Laboratory data

ErMo6Se8 (R-3, rhombohedral, hexagonal axes) | measured | unit cell a = 9.42 Å, c = 11.74 Å
CdCr1.62Ti0.42Se4 (cubic) | measured | unit cell a = 10.745 Å
CdIn6Se10 (hexagonal) | measured | unit cell a = 4.07 Å, c = 19.83 Å
Pb19Sb13S35Cl7 (ardaite) | measured | unit cell c = 8.05 Å
Ba(Zn0.5Re0.5)O3 (Fm-3m, (NH4)3FeF6 type) | measured | unit cell a = 8.106 Å
La0.4Ca0.6Fe0.4Mn0.6O3 (cubic) | measured | unit cell a = 3.82 Å
Mn23C6 (Fm-3m, Cr23C6 type) | measured | unit cell a = 10.61 Å
Ca4MgH6(BO3)4(CO3)2 (borcarite) | measured | unit cell a = 17.52 Å, b = 8.4 Å, c = 4.46 Å
Be (P63/mmc, α, hcp, 293 K) | measured | unit cell a = 2.281 Å, c = 3.577 Å
SiO2 (coesite, monoclinic, c unique axis, gamma 120 deg) | measured | unit cell a = 7.17 Å, b = 7.17 Å, c = 12.38 Å
Ir2Sc (Fd-3m, C15) | measured | unit cell a = 7.347 Å
K9C70 (fcc) | measured | unit cell a = 15.69 Å
GdSi2 (orthorhombic, distorted ThSi2 type) | measured | unit cell a = 4.09 Å, b = 4.01 Å, c = 13.44 Å
F2 (α-F2, monoclinic, solidified gas) | measured | unit cell a = 5.5 Å, c = 7.28 Å
Hg0.8NbSe2 (metal-intercalated layer compound) | measured | unit cell a = 3.445 Å, c = 18.4 Å
KNCO (I4/mcm, tetragonal, 298 K) | measured | unit cell a = 6.07 Å, c = 7.03 Å
Tl4PbSe3 (tetragonal) | measured | unit cell c = 12.687 Å
Li4PuO5 (tetragonal) | measured | unit cell a = 6.677 Å, c = 4.421 Å
Tl2Ba2CuO6 (I4/mmm, tetragonal Tl-2201, 298 K) | measured | unit cell a = 3.866 Å, c = 23.239 Å
HoMnO3 (P63cm, hexagonal) | measured | unit cell a = 6.141 Å, c = 11.412 Å
SmH3 (hexagonal, H/M 2.9-3.0) | measured | unit cell c = 6.779 Å
KAlSi3O8 (high sanidine) | measured | unit cell a = 8.61 Å
Mg0.9Mn0.1Fe2O4 (Fd-3m, spinel, quenched from 1673 K) | measured | unit cell a = 8.406 Å
La2Ni5B4 (298 K) | measured | unit cell a = 9.786 Å, b = 5.158 Å, c = 6.789 Å
ThO (Fm-3m, powder, rock-salt, metastable, poorly crystallised, in mixture with ThO2) | measured | unit cell a = 5.302 Å
K6InP3 (triclinic) | measured | unit cell a = 8.88 Å, b = 8.935 Å, c = 9.952 Å
Sr1.9La0.05Eu0.05Si4.95Al0.05N8 (powder) | measured | unit cell a = 5.711 Å, b = 6.8 Å, c = 9.338 Å
Li1.200Mn0.533Ni0.133Co0.133O2 (R-3m, powder, layered alpha-NaFeO2 type, average hexagonal cell, Li2MnO3-type ordering present) | measured | unit cell a = 2.848 Å, c = 14.228 Å
AuGeAs (NiP2 type) | measured | unit cell a = 7.1 Å, b = 6.3 Å, c = 6.8 Å
Ag7SnS5I (cubic) | measured | unit cell a = 10.828 Å
KNbO3 (tetragonal, 543 K) | measured | unit cell a = 3.999 Å, c = 4.065 Å
Gd3Fe5O12 (Ia-3d, garnet, 298 K) | measured | unit cell a = 12.471 Å